Experimental results

Measurements on Al2O3 (for Cr, 1673 to 1923 K) yield a diffusion prefactor D0 of 0.0026 cm²/s.